{"formula": "Se (trigonal (grey), along c, 293 to 486 K)", "source": "measured", "linear thermal expansion coefficient [10⁻⁶/K]": -17}
{"formula": "Al (200 K)", "source": "measured", "linear thermal expansion coefficient [10⁻⁶/K]": 20.009}
{"formula": "Al2O3 (ceramic, typical value, 293 to 1273 K)", "source": "measured", "linear thermal expansion coefficient [10⁻⁶/K]": 7}
{"formula": "GaAs0.6P0.4 (300 K)", "source": "measured", "linear thermal expansion coefficient [10⁻⁶/K]": 5.9}
{"formula": "Al (typical value for pipe material)", "source": "measured", "linear thermal expansion coefficient [10⁻⁶/K]": 23.6}
{"formula": "CeS1.4 (with 1.5 at% Hf impurity, 293 to 1273 K)", "source": "measured", "linear thermal expansion coefficient [10⁻⁶/K]": 12.5}
{"formula": "W2C (hexagonal, along a, 285 to 673 K)", "source": "measured", "linear thermal expansion coefficient [10⁻⁶/K]": 6.4}
{"formula": "NH4H2AsO4 (KH2PO4 type, along c, 293 K)", "source": "measured", "linear thermal expansion coefficient [10⁻⁶/K]": 1}